Laboratory data

Measurements on Cu (Fm-3m, fcc, 298 K) yield a Poisson's ratio of 0.34. By experiment, one obtains for HgI2 (tetragonal, Hill average of single-crystal elastic constants, 293 K) a Poisson's ratio of 0.33. Measurements on Al (polycrystal, commercial purity foil) yield a Poisson's ratio of 0.34. By experiment, one obtains for Sm0.91Y0.09S (Fm-3m, polycrystal, NaCl type) a Poisson's ratio of 0.17. By experiment, one obtains for Al2O3 (ceramic, 99.5% dense) a Poisson's ratio of 0.22. Measurements on Si (polycrystal) yield a Poisson's ratio of 0.23. By experiment, one obtains for U (polycrystal, extruded in γ phase, tested at room temperature, 298 K) a Poisson's ratio of 0.21. By experiment, one obtains for Si (v31, load [001], transverse strain [110], along [001]) a Poisson's ratio of 0.28.